Reported measurements

## W (bcc)
Experimental results
Poisson's ratio: 0.28